{"formula": "Fe3Al2(SiO4)3 (Ia-3d, garnet (almandine), pure synthetic)", "source": "lab-measured", "density [g/cm³]": 4.32}
{"formula": "Pu5Os3 (I4/mcm, W5Si3 type, X-ray density)", "source": "lab-measured", "density [g/cm³]": 17.48}
{"formula": "Fe2O3 (powder, gamma, inverse spinel)", "source": "lab-measured", "density [g/cm³]": 4.98}
{"formula": "Te(OH)6 (monoclinic)", "source": "lab-measured", "density [g/cm³]": 3.071}